Reported measurements

In the laboratory, ZnO (probably from optical gap) shows a band gap of 3.2 eV.

In the laboratory, AgPbBiSe0.5Te2.5 (cubic) shows a band gap of 0.25 eV.

In the laboratory, SiC (P63mc, 4H, 300 K) shows a band gap of 3.26 eV.

In the laboratory, AlN (film, direct, epitaxial on (0001) sapphire, optical absorption, 298 K) shows a band gap of 6.2 eV.

In the laboratory, MgO (Fm-3m, rock-salt, approximate value) shows a band gap of 8.0 eV.

According to lab measurements, Bi2Te3 (trigonal, 286 K) has a band gap of 0.15 eV.

According to lab measurements, K2Cd3Te4 (orthorhombic) has a band gap of 2.26 eV.

In the laboratory, AgSbO3 shows a band gap of 2.4 eV.

In the laboratory, Si (Fd-3m, diamond, 0 K) shows a band gap of 1.16 eV.

According to lab measurements, Al2O3 (θ) has a band gap of 7.4 eV.

In the laboratory, SrTiO3 (Pm-3m, cubic perovskite) shows a band gap of 3.1 eV.

According to lab measurements, Pr2O3 has a band gap of 3.8 eV.

In the laboratory, CaF2 shows a band gap of 12.1 eV.

According to lab measurements, C60 (fcc fullerite) has a band gap of 2.3 eV.

According to lab measurements, CdS (P63mc, wurtzite, direct, cryogenic temperature) has a band gap of 2.58 eV.

According to lab measurements, CuInTe2 (I-42d, chalcopyrite) has a band gap of 1.06 eV.

In the laboratory, AgInS2 (orthorhombic, bulk value) shows a band gap of 1.98 eV.

According to lab measurements, UO3 has a band gap of 2.3 eV.

In the laboratory, GaAs (direct, Γ valley) shows a band gap of 1.42 eV.

In the laboratory, GaN (direct, approximate value) shows a band gap of 3.3 eV.

According to lab measurements, V2O5 has a band gap of 2.34 eV.

According to lab measurements, Fe2O3 (R-3c, hematite (α, corundum)) has a band gap of 2.2 eV.

According to lab measurements, Ga0.99In0.01As has a band gap of 1.41 eV.

According to lab measurements, SnO2 (P42/mnm, rutile, direct forbidden transition, light polarized perpendicular to c, polarized optical absorption, in the basal plane) has a band gap of 3.59 eV.

In the laboratory, LiLa3GeS7 (hexagonal) shows a band gap of 3.02 eV.

According to lab measurements, GaAs (semi-insulating, as-grown LEC, 1.4 K) has a band gap of 1.52 eV.

According to lab measurements, CuIn(Se0.54S0.46)2 (p-type) has a band gap of 1.22 eV.

According to lab measurements, GaAs (F-43m, zinc blende, 300 K) has a band gap of 1.38 eV.

According to lab measurements, Rb3(AlS2)3(GeS2)7 has a band gap of 3.1 eV.

In the laboratory, Mg0.15Zn0.85O (P63mc, film, wurtzite) shows a band gap of 3.56 eV.

In the laboratory, Sr2IrO4 (Mott insulating gap, away from defects, local density of states) shows a band gap of 0.62 eV.

In the laboratory, GeS shows a band gap of 1.6 eV.